{"formula": "Fe0.12Au0.88 (spin-glass alloy, clusters may enhance moment, for Fe)", "source": "experimental", "effective paramagnetic moment [μB]": 11}
{"formula": "ErRhSi (Pnma, TiNiSi type, for Er)", "source": "experimental", "effective paramagnetic moment [μB]": 9.5}
{"formula": "OsCl4 (no Weiss temperature given, for Os, 294 K)", "source": "experimental", "effective paramagnetic moment [μB]": 2}
{"formula": "YMn6Ge6 (for Mn)", "source": "experimental", "effective paramagnetic moment [μB]": 3}
{"formula": "Li2NiF4 (for Ni, 77 to 473 K)", "source": "experimental", "effective paramagnetic moment [μB]": 3.2}
{"formula": "LiFePO4 (powder, for Fe)", "source": "experimental", "effective paramagnetic moment [μB]": 5.2}
{"formula": "Eu (for Eu, 298 K)", "source": "experimental", "effective paramagnetic moment [μB]": 8.5}
{"formula": "Na2TiCl4 (for Ti, 298 K)", "source": "experimental", "effective paramagnetic moment [μB]": 2.4}
{"formula": "MnO (Fm-3m, NaCl structure, for Mn)", "source": "experimental", "effective paramagnetic moment [μB]": 5.5}
{"formula": "BaMnO4 (for Mn)", "source": "experimental", "effective paramagnetic moment [μB]": 1.8}
{"formula": "NpP (NaCl type, for Np)", "source": "experimental", "effective paramagnetic moment [μB]": 2.8}
{"formula": "UAsSe (P4/nmm, ZrSiS type, for U)", "source": "experimental", "effective paramagnetic moment [μB]": 3.4}
{"formula": "UN (Fm-3m, NaCl type, high-temperature slope, approximate, for U)", "source": "experimental", "effective paramagnetic moment [μB]": 3.2}
{"formula": "UO2 (from Curie-Weiss fit with theta = -180 K, for U)", "source": "experimental", "effective paramagnetic moment [μB]": 2.9}
{"formula": "Rb2WOCl5 (for W)", "source": "experimental", "effective paramagnetic moment [μB]": 1.5}
{"formula": "NiO (Fm-3m, rock salt, for Ni)", "source": "experimental", "effective paramagnetic moment [μB]": 4.6}
{"formula": "Fe6W6C (η-carbide type, for Fe)", "source": "experimental", "effective paramagnetic moment [μB]": 1.5}
{"formula": "MnTiO3 (powder, MnTiO3 II (corundum structure), printed per formula unit, one Mn each, for Mn)", "source": "experimental", "effective paramagnetic moment [μB]": 6}